C (diamond)'s band gap is 5.47 eV. Ti2InC is a metal (Eg = 0 eV).